CaBi3 is a metallic conductor, and has no band gap.

Another example is MgBi2O6, with a band gap of 1.8 eV.